Values from experiment

## SnO2
Measured results
density: 6.99 g/cm³

## Al2(PO4)(OH)3 (augelite, 298 K)
Measured results
density: 2.696 g/cm³

## Pb (specific gravity 60/60 F, 289 K)
Measured results
density: 11.337 g/cm³

## ZrC0.55 (NaCl type)
Measured results
density: 6.294 g/cm³

## SrZnSi (P63/mmc, Ni2In type)
Measured results
density: 4.13 g/cm³

## Li3In2(PO4)3 (β, monoclinic high-temperature modification, calculated from lattice parameters)
Measured results
density: 3.78 g/cm³

## Mg2V2O7 (triclinic, observed density)
Measured results
density: 3.1 g/cm³

## Se (α, red monoclinic, 298 K)
Measured results
density: 4.39 g/cm³

## ThO2 (face-centered cubic, 298 K)
Measured results
density: 10 g/cm³

## PuC (100% theoretical density)
Measured results
density: 13.6 g/cm³

## Nb4AlC3 (413 MAX phase)
Measured results
density: 7 g/cm³

## LiH (7Li isotope, 413 K)
Measured results
density: 0.7714 g/cm³

## (Sm0.5La0.5)2(Zr0.9Ce0.1)2O7 (ceramic, pyrochlore, theoretical density from XRD cell)
Measured results
density: 6.36 g/cm³

## Zn0.6Cu0.4Cr0.5Gd0.02Fe1.48O4 (Fd-3m, powder, cubic spinel, X-ray density)
Measured results
density: 5.42 g/cm³

## Na7Al(HCO3)2(CO3)2F4 (barentsite, calculated from X-ray cell)
Measured results
density: 2.55 g/cm³

## Ce2S3 (γ)
Measured results
density: 5.18 g/cm³

## V2C (hexagonal close-packed L'3)
Measured results
density: 5.665 g/cm³

## CaAl2SiO6 (C2/c, Ca-Tschermaks, C-centered clinopyroxene, from unit cell)
Measured results
density: 3.438 g/cm³

## PbF2 (cubic)
Measured results
density: 7.68 g/cm³

## SiO2 (dodecasil 3C, guest-free microporous framework)
Measured results
density: 1.858 g/cm³

## Ga2Sn2S5 (orthorhombic, X-ray density)
Measured results
density: 4.23 g/cm³

## GeSe3.5 (amorphous)
Measured results
density: 4.34 g/cm³

## K3Sm(NH2)6 (C2/m, powder)
Measured results
density: 2.3 g/cm³

## K2Sn(NH2)6 (R-3m, powder)
Measured results
density: 2.15 g/cm³

## WC (polycrystal, nanocrystalline, consolidated mechanically milled powder)
Measured results
density: 15.6 g/cm³

## LiAlSi4O10 (petalite, specific gravity, natural mineral)
Measured results
density: 2.4 g/cm³

## NH3 (solid)
Measured results
density: 0.83 g/cm³

## S (rhombic, given as specific gravity)
Measured results
density: 2.07 g/cm³

## FeS (given as specific gravity)
Measured results
density: 4.84 g/cm³

## NiZr2 (tetragonal, 293 K)
Measured results
density: 7.234 g/cm³

## MoC (hexagonal close-packed, theoretical density)
Measured results
density: 8.88 g/cm³

## Ho2S3 (P21/m, monoclinic)
Measured results
density: 6.06 g/cm³